| formula | unit cell, experimental |
|---|---|
| Rb2TiCl6 (Fm-3m, K2PtCl6 type (J1_1)) | a = 9.94 Å |